Measured properties

ZrSe3 (P21/m, ZrSe3 type, diffuse reflectance spectroscopy) was studied experimentally, and its optical gap equals 1.11 eV.
Gd2O3 (approximate value, optical) was studied experimentally, and its optical gap equals 5.5 eV.
As measured, La2SiO5 (Pr3+ doped phosphor, diffuse reflectance) is found to have an optical gap of 5.0 eV.
ZnO (P63mc, film, wurtzite, UV-Vis transmission) was studied experimentally, and its optical gap equals 3.34 eV.
EuO (absorption edge, 298 K) was studied experimentally, and its optical gap equals 1.2 eV.
AgGaTe2 (300 K) was studied experimentally, and its optical gap equals 1.32 eV.
CuWO4 (film, Tauc plot) was studied experimentally, and its optical gap equals 2.25 eV.
As measured, ZnO (P63mc, film, wurtzite, sol-gel, solution 1, preheated 300 C, annealed 500 C, optical transmittance) is found to have an optical gap of 3.31 eV.